Laboratory data

[experimental] Au (75 K): density = 19.469 g/cm³
[experimental] N2H4 (solid, 268 K): density = 1.146 g/cm³
[experimental] YCo5: density = 7.6 g/cm³
[experimental] Ba2TiSi2O8 (fresnoite): density = 4.45 g/cm³
[experimental] Nd2S3 (γ): density = 5.49 g/cm³
[experimental] Zr2Si (tetragonal, theoretical density): density = 5.99 g/cm³
[experimental] Tl2Se (P4/n, tetragonal): density = 9.05 g/cm³
[experimental] Cr3C2 (Pnma, tongbaite, calculated from X-ray cell): density = 6.657 g/cm³